KBr (Fm-3m, rocksalt) by measurement -> elastic constant C12 5.6 GPa
Mg0.94Fe0.06SiO3 (orthorhombic pyroxene, 298 K) by measurement -> elastic constant C12 73.6 GPa
ZnTe (cubic, 298 K) by measurement -> elastic constant C12 40.8 GPa
SiO2 (β-quartz, high-temperature phase) by measurement -> elastic constant C12 16 GPa
ZnS (cubic) by measurement -> elastic constant C12 67 GPa
MgO (periclase, 293 K) by measurement -> elastic constant C12 99.1 GPa
KCl (cubic, 298 K) by measurement -> elastic constant C12 7.1 GPa
GaAs (F-43m, zincblende, adiabatic, 298 K) by measurement -> elastic constant C12 53.84 GPa
Mo (adiabatic, 300 K) by measurement -> elastic constant C12 167.6 GPa
Mo (Im-3m, bcc, 1173 K) by measurement -> elastic constant C12 163 GPa
Cu by measurement -> elastic constant C12 125 GPa
Au (75 K) by measurement -> elastic constant C12 168.86 GPa
Fe0.95O (wustite) by measurement -> elastic constant C12 122 GPa
NaF (Fm-3m, NaCl structure, adiabatic, 4.2 K) by measurement -> elastic constant C12 22.9 GPa
ZnTe (F-43m, cubic ZnS structure) by measurement -> elastic constant C12 40.7 GPa
NiAl (Pm-3m, B2, 1273 K) by measurement -> elastic constant C12 120 GPa
SiC (α) by measurement -> elastic constant C12 98 GPa
K (cubic, 295 K) by measurement -> elastic constant C12 3.14 GPa
Al2O3 (R-3c, sapphire) by measurement -> elastic constant C12 162.7 GPa
LiIn (293 K) by measurement -> elastic constant C12 41.69 GPa
Ca6Al2(SO4)3(OH)12(H2O)26 (ettringite) by measurement -> elastic constant C12 21.9 GPa
CsI (cubic, 298 K) by measurement -> elastic constant C12 6.6 GPa
Be3Al2Si6O18 (hexagonal, 298 K) by measurement -> elastic constant C12 128.9 GPa
BeO (P63mc, wurtzite, adiabatic, 298 K) by measurement -> elastic constant C12 126.5 GPa